Task: give the experimental result for Ta (bulk metal).
Answer: resistivity 13 μΩ cm

Task: give the experimental result for U0.98Th0.02Al2 (Fd-3m, polycrystal, C15 cubic Laves, residual resistivity subtracted; arc-melted sample, 300 K).
Answer: resistivity 120 μΩ cm

Task: give the experimental result for Pt (conductivity, 298 K).
Answer: resistivity 10 μΩ cm

Task: give the experimental result for Nb2AlC (MAX phase, residual resistivity ratio 2.8, 300 K).
Answer: resistivity 39 μΩ cm

Q: What resistivity has been measured for Hf (minimum, above allotropic transition, 1900 K)?
A: 162 μΩ cm.

Task: give the experimental result for K (336.35 K).
Answer: resistivity 9.22 μΩ cm

Task: give the experimental result for Pd (673 K).
Answer: resistivity 23.8 μΩ cm

Task: give the experimental result for Sc (hcp).
Answer: resistivity 51 μΩ cm

Q: What resistivity has been measured for La (298 K)?
A: 56.8 μΩ cm.

Task: give the experimental result for Sb (printed as electrical conductivity, 293 K).
Answer: resistivity 38.6 μΩ cm

Q: What resistivity has been measured for U (orthorhombic, along [010], 273 K)?
A: 25.5 μΩ cm.

Task: give the experimental result for Pt (wire, 0.097 mm diameter, 293 K).
Answer: resistivity 10.6 μΩ cm

Q: What resistivity has been measured for Ag (residual resistivity subtracted, 295 K)?
A: 1.6 μΩ cm.

Q: What resistivity has been measured for Cu (soft, electrolytic, 293 K)?
A: 1.754 μΩ cm.

Q: What resistivity has been measured for Cu0.683Ni0.317 (70 wt% Cu, 293 K)?
A: 36.72 μΩ cm.

Q: What resistivity has been measured for Cs (electrical conductivity, 298 K)?
A: 20 μΩ cm.

Q: What resistivity has been measured for Co83Ta11Hf6 (amorphous, film)?
A: 170 μΩ cm.

Task: give the experimental result for C (graphite, natural crystal, Ticonderoga, along a).
Answer: resistivity 38 μΩ cm

Task: give the experimental result for Dy (ideal, residual resistivity subtracted, 295 K).
Answer: resistivity 90 μΩ cm

Q: What resistivity has been measured for Cu (polycrystal, 573.2 K)?
A: 3.6 μΩ cm.

Task: give the experimental result for Pb (vacuum-melted, purity above 99.998%, 273 K).
Answer: resistivity 19.28 μΩ cm

Q: What resistivity has been measured for Fe (pure)?
A: 9.58 μΩ cm.

Q: What resistivity has been measured for Mo (1773 K)?
A: 46 μΩ cm.

Task: give the experimental result for Pt0.916W0.084 (273 K).
Answer: resistivity 66.5 μΩ cm